Measured properties

| composition | refractive index, measured |
|---|---|
| BiNi2OH(AsO4)2(H2O) (at 589 nm, middle principal value) | 1.95 |
| Al2SiO4F2 (at 589 nm, topaz, colourless, pegmatitic, least principal value) | 1.608 |
| MgO (at 633 nm) | 1.735 |
| Ca3Ge(OH)6(SO4)2(H2O)3 (at 589 nm, schaurteite, in the basal plane) | 1.569 |